Values from experiment

Researchers measured CaCO3 (R-3c, calcite, adiabatic, 298 K) and found that its bulk modulus is 73.3 GPa. When MgSiO3 (enstatite (orthopyroxene)) is measured, the bulk modulus is 106 GPa.